In the laboratory, EuBa1.85K0.15Cu3O6.66 (tetragonal 1-2-3) shows a unit cell of a = 3.863 Å, c = 11.6 Å.